The valence and conduction bands of OsAs₂ are separated by approximately 0.9 eV.

Be₅Os is metallic, so its forbidden gap is 0 eV.

Take the forbidden gap of OsS₂ to be approximately 2.0 eV.

For OsSbS, Eg = 1.2 eV.